Experiment gives Sr3(P3O9)2(H2O)7 (Pnma, mean over 8-coordinate Sr site, for Sr-O) a bond length of 2.6 Å. Experiments find that Mo3Si (Pm-3n, V3Si type, for Mo-Mo) has a bond length of 2.4 Å.